{"formula": "Ca0.8Li0.1Nd0.1TiO3 (ceramic, microwave frequency)", "source": "experimental", "static permittivity": 134}
{"formula": "CsCl (temperature doubtful, printed as about 20 K)", "source": "experimental", "static permittivity": 6.8}
{"formula": "MnWO4 (eps11 component, 5-500 kHz, 298 K)", "source": "experimental", "static permittivity": 19}
{"formula": "LiTaO3 (pyroelectric element orientation, 298 K)", "source": "experimental", "static permittivity": 47}
{"formula": "Nd2S3 (I-43d, γ, Th3P4-defect structure)", "source": "experimental", "static permittivity": 13}
{"formula": "Ba(Mg0.3333Ta0.5667W0.05Ti0.05)O3 (ceramic, at microwave frequency)", "source": "experimental", "static permittivity": 20}
{"formula": "Sr4KLiNb10O30 (at 1.2 MHz, along c, 298 K)", "source": "experimental", "static permittivity": 1200}
{"formula": "BaTiO3 (ceramic, at 1 kHz, 298 K)", "source": "experimental", "static permittivity": 6000}
{"formula": "SnO2 (P42/mnm, rutile, at 1-5 x 10^8 Hz, in the basal plane)", "source": "experimental", "static permittivity": 14}
{"formula": "Ta2O5 (film, at 100 kHz, crystalline, annealed at 700 C)", "source": "experimental", "static permittivity": 50}
{"formula": "BiFeO3 (film, at 100 kHz, polycrystalline sol-gel film on ITO/glass, 10% excess Bi in precursor)", "source": "experimental", "static permittivity": 208}
{"formula": "NH4H2PO4 (at 9.4 GHz, along c, 298 K)", "source": "experimental", "static permittivity": 15}